Measured properties

Measurements on Ag (film, at 650 nm, evaporated) yield a refractive index of 0.07. Measurements on AgGaSe2 (at 1600 nm, in the basal plane) yield a refractive index of 2.6516. By experiment, one obtains for Al2O3 (infrared) a refractive index of 1.63. Measurements on GaN (F-43m, sphalerite, far infrared, below TO phonon (static), 298 K) yield a refractive index of 3.1.